Laboratory data

- Fe3Al (Fe3Al-type ordered, K1, annealed, ordered, 298 K): magnetic anisotropy constant (measured) -0.008 MJ/m³
- Mn1.9Fe1.1O4 (290 K): magnetic anisotropy constant (measured) -0.001 MJ/m³
- Y3Fe5O12 (garnet, K1, approximate value, 298 K): magnetic anisotropy constant (measured) -0.0006 MJ/m³
- Fe0.7Co0.3 (293 K): magnetic anisotropy constant (measured) 0.01 MJ/m³
- Mn0.53Mg0.75Co0.076Fe1.71O4.04 (88 K): magnetic anisotropy constant (measured) 0.094 MJ/m³
- Mn0.58Zn0.38Fe2.04O4 (200 K): magnetic anisotropy constant (measured) -0.006 MJ/m³
- BaFe18O27 (K1): magnetic anisotropy constant (measured) 0.3 MJ/m³
- (MnO)57(Fe2O3)43 (300 K): magnetic anisotropy constant (measured) -0.0015 MJ/m³
- (MnO)20(MgO)37(Fe2O3)43 (300 K): magnetic anisotropy constant (measured) -0.00087 MJ/m³
- NiFe2O4: magnetic anisotropy constant (measured) -0.0063 MJ/m³
- Fe2O3 (γ, spinel type): magnetic anisotropy constant (measured) -0.005 MJ/m³
- BaNi0.5ZnFe16.5O27 (W-type, K1, 293 K): magnetic anisotropy constant (measured) 0.16 MJ/m³
- Y3Fe5O12 (ceramic, from single-crystal K1/Ms of 42.5 Oe, 298 K): magnetic anisotropy constant (measured) -0.00059 MJ/m³
- Y3Co11B4 (K1, 4.2 K): magnetic anisotropy constant (measured) 3.1 MJ/m³
- SrFe12O19 (M-type hexagonal ferrite, 298 K): magnetic anisotropy constant (measured) 0.35 MJ/m³
- Ni49.0Mn30.9Ga20.1 (NM martensite): magnetic anisotropy constant (measured) -0.2 MJ/m³
- Fe0.81Ga0.19 (near sign change, large measurement scatter): magnetic anisotropy constant (measured) -0.003 MJ/m³
- Co0.1Ni0.9 (K1, 293 K): magnetic anisotropy constant (measured) 0.0016 MJ/m³
- Ba2Mg2Fe12O22 (Y-type hexaferrite): magnetic anisotropy constant (measured) -0.054 MJ/m³
- BaCo2Fe16O27 (K1): magnetic anisotropy constant (measured) -0.4 MJ/m³
- MnFe2O4 (spinel, 298 K): magnetic anisotropy constant (measured) -0.004 MJ/m³
- Co (P63/mmc, hcp, K1, uniaxial, easy axis c, 300 K): magnetic anisotropy constant (measured) 0.41 MJ/m³
- Co0.0755Mg0.75Mn0.53Fe1.71O4.0355 (Fd-3m, spinel, K1, 198 K): magnetic anisotropy constant (measured) 0.016 MJ/m³
- Fe38Pt62 (P4/mmm, film, L1_0, uniaxial perpendicular Ku, 18 nm sputtered film on Pt-buffered MgO(001), along c): magnetic anisotropy constant (measured) 1.8 MJ/m³